compound, source, solid solubility [per cm³]
"GaAs (for S, 1173 K)", experimental, 1.6e+18
"Si (intrinsic at diffusion temperature, for Ni, 1073 K)", experimental, 1.9e+16